Eg(MgSiP2) = 2.03 eV.

Consider Tl2SiSe3, which has a band gap of 2.1 eV.